Laboratory data

composition & method & electron mobility [cm²/(V s)] \\
\hline
C (Fd-3m, diamond, natural diamond, highest value, 298 K) & experiment & 2800 \\
Si (film, n-type epilayer, As-doped about 5e17 cm-3, before hydrogenation, not corrected for contact geometry, Hall, 298 K) & experiment & 410 \\
C (pure material, phonon-limited, 300 K) & experiment & 1800 \\
ZnO (approximate peak value, nominally undoped, vapour-transport grown, Hall, 60 K) & experiment & 1900 \\